composition & method & bulk modulus [GPa] \\
\hline
Al2SiO5 (P-1, kyanite, K' = 4) & experiment & 190 \\
FeO (Fm-3m, wüstite, isothermal, K' fixed at 4, 298 K) & experiment & 153 \\
Pd (face-centered cubic) & experiment & 181 \\
LiBr & experiment & 24 \\
Si (isothermal, 298 K) & experiment & 98 \\
Fe3C (cementite, ferromagnetic state, equation of state fit, 300 K) & experiment & 175 \\
BeO (P63mc, wurtzite, isothermal) & experiment & 212 \\
BaFeSi4O10 (gillespite I, tetragonal, isothermal) & experiment & 62 \\
KI (zero-temperature value, 0 K) & experiment & 13 \\
AgMg (beta', 300 K) & experiment & 66 \\
Zr2.86(N0.88O0.12)4 (I-43d, polycrystal, cubic, Th3P4 type, third-order Birch-Murnaghan fit to 45 GPa, 298 K) & experiment & 219 \\
CdTe (4-coordinated) & experiment & 42 \\
Zn (polycrystal, wrought, commercial purity) & experiment & 69 \\
CrH (298 K) & experiment & 248 \\
FeOOH (Pnma, powder, goethite, 298 K) & experiment & 129 \\
N2 (Pa-3, α, adiabatic, 10 K) & experiment & 2.2 \\
SiC (ceramic, ceramic of density 3.12 g/cm3) & experiment & 213 \\
LiIO3 & experiment & 34 \\
Ag (Fm-3m, fcc, annealed, 298 K) & experiment & 102 \\
Ca3Cr2(SiO4)3 (uvarovite) & experiment & 165 \\
Cu0.9842Ga0.0158 & experiment & 134 \\
Fe2TiO4 (spinel) & experiment & 147 \\
K0.8Na0.2AlSi3O8 (hollandite-I (liebermannite), Birch-Murnaghan fit, K' fixed at 4, compression data only, 298 K) & experiment & 217 \\
CsI (adiabatic) & experiment & 13 \\